Laboratory data

## V79Sn21 (Pm-3n, A-15, approximate composition)
Lab-measured results
superconducting temperature: 4.3 K

## FeSe (tetragonal)
Lab-measured results
superconducting temperature: 8 K

## PdSb
Lab-measured results
superconducting temperature: 1.25 K

## Ho2Ba4Cu7O15 (Cmmm, 247, maximum Tc; O15-delta)
Lab-measured results
superconducting temperature: 55 K

## Li0.30WO3 (P63/mcm, hexagonal tungsten bronze, onset)
Lab-measured results
superconducting temperature: 2.2 K

## C (Fd-3m, film, 1.6e+21 carriers per cm³, diamond, heavily boron-doped, nanocrystalline, 420 nm thick)
Lab-measured results
superconducting temperature: 1.7 K

## Ti3Ir (Pm-3n, A15)
Lab-measured results
superconducting temperature: 4.2 K

## DyBa2Cu3O7 (orthorhombic YBa2Cu3O7 type, zero resistance, oxygen content 7-y)
Lab-measured results
superconducting temperature: 91.2 K

## AgMo6S8 (Chevrel)
Lab-measured results
superconducting temperature: 8.5 K

## Ti0.56Zr0.08Nb0.36 (cast and deformed)
Lab-measured results
superconducting temperature: 9 K

## Ba1.33Nd0.67Sm1.33Ce0.67Cu3O9
Lab-measured results
superconducting temperature: 40 K

## Nb3Pt (Pm-3n, A15)
Lab-measured results
superconducting temperature: 11 K

## Nb3Rh0.98Pd0.02 (Pm-3n, Cr3Si type)
Lab-measured results
superconducting temperature: 2.5 K

## YBa2Cu3O7 (melt-textured)
Lab-measured results
superconducting temperature: 91 K

## TiO (Fm-3m, NaCl type, 15% vacancies)
Lab-measured results
superconducting temperature: 2 K

## AuBa2Ca2Cu3O9 (Pmmm, maximum Tc)
Lab-measured results
superconducting temperature: 30 K

## Er0.4Ho0.6Rh4B4 (polycrystal, upper transition of reentrant superconductor, zero field)
Lab-measured results
superconducting temperature: 6.7 K

## Tl2Ba2CaCu2O8 (Tl2212)
Lab-measured results
superconducting temperature: 110 K

## AuAl2 (zero field, SRD1000 reference sample)
Lab-measured results
superconducting temperature: 0.145 K

## TlBa2CaCu2O7 (Tl1212, oxygen-deficient)
Lab-measured results
superconducting temperature: 78 K

## YBa2Cu3O7 (oxygen content 7-x)
Lab-measured results
superconducting temperature: 92 K

## Nb (Im-3m, A2)
Lab-measured results
superconducting temperature: 9.25 K

## YBa2Cu3O6.5
Lab-measured results
superconducting temperature: 60 K

## Rb2KC60 (fcc, sample No. 1, nominal composition)
Lab-measured results
superconducting temperature: 24.4 K

## Nb3Al2N (filled beta-Mn type)
Lab-measured results
superconducting temperature: 1.3 K

## HgBa2CaCu2O6 (film, Hg-1212, zero resistance, unspecified oxygen excess, c-axis oriented film on SrTiO3)
Lab-measured results
superconducting temperature: 124 K

## Li0.45NbO2
Lab-measured results
superconducting temperature: 5.5 K

## YBa1.9La0.1Cu3O7 (nominal O7)
Lab-measured results
superconducting temperature: 95 K

## In (bulk)
Lab-measured results
superconducting temperature: 3.4 K

## Ru (inclusion in Sr2RuO4-Ru eutectic crystal)
Lab-measured results
superconducting temperature: 0.49 K

## Zn (bulk, at one atmosphere)
Lab-measured results
superconducting temperature: 0.85 K

## Ta (bcc, bulk)
Lab-measured results
superconducting temperature: 4.4 K